{"formula": "BaZnFe6O11 (R-3m, Y-type hexagonal ferrite)", "source": "experimental", "density [g/cm³]": 5.41}
{"formula": "Al2O3 (sapphire, Ti-doped laser crystal)", "source": "experimental", "density [g/cm³]": 3.98}
{"formula": "LaB6", "source": "experimental", "density [g/cm³]": 4.72}
{"formula": "Ba3AlSb3 (orthorhombic, calculated from the unit cell)", "source": "experimental", "density [g/cm³]": 4.998}